Measured properties

Cr (average over faces) | experimental | work function 4.37 eV